Laboratory data

Experiments find that BaLi0.4Al1.6F0.8O3.2 has a spontaneous polarisation of 0.12 μC/cm².
Experiments find that Bi4Ti3O12 (bismuth-layered perovskite, approximate, along a) has a spontaneous polarisation of 50 μC/cm².
Experiments find that Sr0.6Ba0.4Nb2O6 has a spontaneous polarisation of 34 μC/cm².
Experiments find that K0.16Na0.84NbO3 (film, remanent polarisation) has a spontaneous polarisation of 22 μC/cm².